| composition | melting point [°C], measured |
|---|---|
| Fe2Nb | 1630 |
| ZrC (fcc metal lattice) | 3472 |
| Fe2P (hexagonal) | 1365 |
| GaP (F-43m, zinc blende) | 1465 |